As measured, LaCl3 (Ce-doped) is found to have a density of 3.86 g/cm³.
Al2O3 (melt-drawn single-crystal fibre) was studied experimentally, and its density equals 4 g/cm³.
Pb5(GeO4)(VO4)2 (hexagonal, 293 K) was studied experimentally, and its density equals 7.15 g/cm³.
TmN was studied experimentally, and its density equals 10.78 g/cm³.